Laboratory data

As measured, Nd2Pd3Ge5 (powder, U2Co3Si5 type, thermally treated sample) is found to have a unit cell of a = 10.125 Å, b = 12.036 Å, c = 6.127 Å.